{"formula": "Li1.11FePS3 (Fe(A) site, as in host, for Fe, 298 K)", "source": "experimental", "quadrupole splitting [mm/s]": 1.6}
{"formula": "Li1.78FeS2 (iron site 2, 36% intensity, for Fe)", "source": "experimental", "quadrupole splitting [mm/s]": 1.4}
{"formula": "Ba6Fe8S15 (for Fe, 300 K)", "source": "experimental", "quadrupole splitting [mm/s]": 0.68}
{"formula": "Fe5Ge3 (P63/mmc, B8_2, 2a site, e2qQ/2, for Fe, 298 K)", "source": "experimental", "quadrupole splitting [mm/s]": 0.22}
{"formula": "ThRu2 (powder, for Ru, 4.2 K)", "source": "experimental", "quadrupole splitting [mm/s]": 0.26}
{"formula": "KFe(SO4)2 (powder, yavapaiite, natural mineral, for Fe, 290 K)", "source": "experimental", "quadrupole splitting [mm/s]": 0.32}
{"formula": "K2FeF5 (powder, for Fe, 133 K)", "source": "experimental", "quadrupole splitting [mm/s]": 0.72}
{"formula": "RbFeBr3 (P63cm, powder, same for both Fe sites, for Fe, 1.54 K)", "source": "experimental", "quadrupole splitting [mm/s]": 1.8}
{"formula": "FeNb0.5W0.5O4 (intermediate-valence Fe doublet, for Fe, 300 K)", "source": "experimental", "quadrupole splitting [mm/s]": 1.1}
{"formula": "FeOOH (akaganeite (β), doublet with isomer shift 0.38 mm/s, for Fe, 295 K)", "source": "experimental", "quadrupole splitting [mm/s]": 0.55}
{"formula": "KFeS2 (for Fe, 298 K)", "source": "experimental", "quadrupole splitting [mm/s]": 0.5}
{"formula": "Ca2Fe1.7Mn0.3Si5O14(OH) (babingtonite, octahedral Fe2+, for Fe, 298 K)", "source": "experimental", "quadrupole splitting [mm/s]": 2.4}
{"formula": "MnTiO3 (I, dilute Fe probe, for Fe, 298 K)", "source": "experimental", "quadrupole splitting [mm/s]": 0.8}
{"formula": "Li2.44Ti2.83Fe0.13O7 (Pnma, ramsdellite, octahedral Fe(II), 20% subspectrum; electrochemically lithiated, for Fe)", "source": "experimental", "quadrupole splitting [mm/s]": 2.2}
{"formula": "CaZrTi1.2Fe0.4Nb0.4O7 (C2/c, zirconolite-2M, six-coordinate Fe site, for Fe)", "source": "experimental", "quadrupole splitting [mm/s]": 0.74}
{"formula": "YSr2Cu2.6Fe0.4O7 (doublet III, octahedral Fe on Cu(1) site; oxygen content nominal, for Fe, 298 K)", "source": "experimental", "quadrupole splitting [mm/s]": 0.32}
{"formula": "FeS2 (Pnnm, marcasite, for Fe, 298 K)", "source": "experimental", "quadrupole splitting [mm/s]": 0.5}
{"formula": "Sr2Fe0.9Sc0.1ReO6 (Immm, powder, doublet component, 97% of spectrum, for Fe, 500 K)", "source": "experimental", "quadrupole splitting [mm/s]": 0.78}
{"formula": "Ca2Mg4.7Fe0.3Si8O22(OH)2 (amphibole, octahedral Fe2+, area fraction 0.31, for Fe, 77 K)", "source": "experimental", "quadrupole splitting [mm/s]": 2.4}
{"formula": "BaFe11.5Mn0.5O19 (powder, hexaferrite, 12k site, magnetic sextet, for Fe, 300 K)", "source": "experimental", "quadrupole splitting [mm/s]": 0.4}
{"formula": "FeS2 (Pa-3, powder, pyrite, inclusions in alabandite ore, for Fe, 298 K)", "source": "experimental", "quadrupole splitting [mm/s]": 0.6}
{"formula": "RbFeF3 (powder, site II, stress-free, for Fe, 50 K)", "source": "experimental", "quadrupole splitting [mm/s]": 1.5}
{"formula": "Al0.2Ga0.8N (film, mean, dilute implanted 57Fe probe, high-spin Fe2+ on Ga/Al site near N vacancies, 0.6 T applied, for Fe, 298 K)", "source": "experimental", "quadrupole splitting [mm/s]": 1.5}
{"formula": "SnO (red, for Sn, 298 K)", "source": "experimental", "quadrupole splitting [mm/s]": 1.9}